## BeO (bromellite)
Experimental results
formation enthalpy: -145.7 kcal/mol

## Ho2O3 (cubic, 298 K)
Experimental results
formation enthalpy: -449.5 kcal/mol

## LiH (298 K)
Experimental results
formation enthalpy: -21.6 kcal/mol

## Mg2SiO4 (forsterite, 298 K)
Experimental results
formation enthalpy: -520.4 kcal/mol

## MnF3 (298 K)
Experimental results
formation enthalpy: -256 kcal/mol

## NbBe2 (298 K)
Experimental results
formation enthalpy: -14.6 kcal/mol

## NaHSO4(H2O) (monoclinic)
Experimental results
formation enthalpy: -339.2 kcal/mol

## Na2S
Experimental results
formation enthalpy: -88.2 kcal/mol

## FeO (wustite, 298 K)
Experimental results
formation enthalpy: -63.7 kcal/mol

## BaSn3 (298 K)
Experimental results
formation enthalpy: -46.5 kcal/mol

## MnCO3 (crystalline)
Experimental results
formation enthalpy: -208.6 kcal/mol

## PbBr2 (3rd law analysis, 298.15 K)
Experimental results
formation enthalpy: -66.57 kcal/mol

## BeAl2O4 (298 K)
Experimental results
formation enthalpy: -549.4 kcal/mol

## N2H6SO4
Experimental results
formation enthalpy: -228.1 kcal/mol

## FeBr2 (298 K)
Experimental results
formation enthalpy: -59.5 kcal/mol

## Pr(IO3)3 (298 K)
Experimental results
formation enthalpy: -333.8 kcal/mol